Measured properties

composition & method & standard entropy [J/(mol K)] \\
\hline
MoCl5 (298 K) & experiment & 238 \\
Ag2SeO4 & experiment & 248.65 \\
Re (298 K) & experiment & 36.86 \\
CeO2 (298 K) & experiment & 62 \\
K2CO3 (298 K) & experiment & 156 \\
Th (Fm-3m, α, fcc, 298 K) & experiment & 52.65 \\
K (298 K) & experiment & 64.672 \\
BeH2 (amorphous) & experiment & 25 \\
MgSiO3 (enstatite, 298 K) & experiment & 66.17 \\
KAlSi3O8 (microcline, 298.15 K) & experiment & 214 \\
Cr (298 K) & experiment & 23.8 \\
SnO2 (cassiterite, 298 K) & experiment & 49.04 \\
WSi2 & experiment & 63 \\
AsS (realgar (α), 298 K) & experiment & 62.9 \\
Eu2O3 (298 K) & experiment & 146 \\
Ag2SeO4 (298.15 K) & experiment & 202 \\
As (rhombohedral, 298 K) & experiment & 35.1 \\
BaCl2 (298.15 K) & experiment & 130 \\
PbBr2 (298 K) & experiment & 161.75 \\
Ca (298 K) & experiment & 41.5 \\
FeS2 (Pnnm, marcasite, 298 K) & experiment & 53.86 \\
ZnSe (F-43m, zincblende, 298 K) & experiment & 65.7 \\
HIO3 (orthorhombic) & experiment & 117 \\
GeO2 (α, tetragonal) & experiment & 40 \\
SiO2 (cristobalite, 298 K) & experiment & 42.7 \\
LiI (298.15 K) & experiment & 85.77 \\
Cd (hexagonal, 298.15 K) & experiment & 51.8 \\
CaSO4 (anhydrite, 298 K) & experiment & 106.5 \\
KAlSiO4 (kaliophilite, 298 K) & experiment & 133.1 \\
Mo & experiment & 28.9 \\
CuS (covellite, 298.15 K) & experiment & 66.65 \\
CoCO3 (298 K) & experiment & 87.9 \\